[measured] Ag0.935Cd0.065 (for Cd, 773 to 1173 K): activation energy of diffusion = 169.5 kJ/mol
[measured] Cu (for Ir, 1184 to 1303 K): activation energy of diffusion = 276 kJ/mol
[measured] Au (for Au): activation energy of diffusion = 176.1 kJ/mol
[measured] Fe0.092V0.908 (polycrystal, 90 wt% V, for V, 1233 to 1466 K): activation energy of diffusion = 355 kJ/mol
[measured] Zn (polycrystal, for C, 439 to 656 K): activation energy of diffusion = 50.2 kJ/mol
[measured] Ti (β, chemical diffusion, 0-10 at.% Zr, for Zr, 1173 to 1573 K): activation energy of diffusion = 167.9 kJ/mol
[measured] Mo (bcc, for Mo, 1360 to 2773 K): activation energy of diffusion = 488.2 kJ/mol
[measured] Si (for Al): activation energy of diffusion = 289.4 kJ/mol